Experimental results

Q: What cohesive energy has been measured for B (atomisation enthalpy at 298 K, 298 K)?
A: 560 kJ/mol.